Laboratory data

By experiment, one obtains for Cu0.903Zn0.097 a heat capacity of 24.5 J/(mol K).
By experiment, one obtains for TiO2 (273 K) a heat capacity of 55.8 J/(mol K).
Measurements on S (monoclinic, 298 K) yield a heat capacity of 23.1 J/(mol K).
Measurements on B (293 K) yield a heat capacity of 11.28 J/(mol K).
By experiment, one obtains for ZnSO4(H2O)7 (P212121, goslarite, 298 K) a heat capacity of 379.2 J/(mol K).
By experiment, one obtains for Co (room temperature or 0-100 C mean) a heat capacity of 24.7 J/(mol K).
Measurements on MnP (Pnma, B31, 298 K) yield a heat capacity of 46.86 J/(mol K).
Measurements on Fe (293 K) yield a heat capacity of 24.6 J/(mol K).
Measurements on Pt (mean over 0 to 100 C, 273 to 373 K) yield a heat capacity of 25.6 J/(mol K).
Measurements on LiCl (fcc, 298 K) yield a heat capacity of 48 J/(mol K).
Measurements on MgSO4(H2O)6 (282 K) yield a heat capacity of 334 J/(mol K).
Measurements on SrS (cubic) yield a heat capacity of 48.6 J/(mol K).
Measurements on Se (mean over 0-100 °C, 273 to 373 K) yield a heat capacity of 26.8 J/(mol K).
Measurements on Rb (298 K) yield a heat capacity of 28.7 J/(mol K).
By experiment, one obtains for C (diamond, 298 K) a heat capacity of 6.113 J/(mol K).
By experiment, one obtains for Se (mean over range, 273 to 373 K) a heat capacity of 26.1 J/(mol K).